As measured, Ga (orthorhombic, 298 K) is found to have a density of 5.906 g/cm³.
As measured, PbI2 (P-3m1, hexagonal, layered) is found to have a density of 6.2 g/cm³.
As measured, Mg7Al18Si3O40 (sapphirine) is found to have a density of 3.5 g/cm³.
As measured, Bi2Ti4O11 is found to have a density of 6.1 g/cm³.
As measured, InSb (298 K) is found to have a density of 5.79 g/cm³.
As measured, CaCO3 (powder, pigment, printed as specific gravity) is found to have a density of 2.7 g/cm³.
As measured, Zn5(CO3)2(OH)6 (hydrozincite, specific gravity) is found to have a density of 4 g/cm³.
As measured, K2Pd(SO3)2(H2O) (X-ray density) is found to have a density of 3.12 g/cm³.
Ti (polycrystal, metal wire) was studied experimentally, and its density equals 4.51 g/cm³.
Cu3As (I-43d, domeykite, calculated from X-ray cell) was studied experimentally, and its density equals 7.86 g/cm³.
As measured, GaTlSnS4 (α, monoclinic, from X-ray cell) is found to have a density of 4.695 g/cm³.
As measured, Pb3O4 (minium, tetragonal) is found to have a density of 8.9 g/cm³.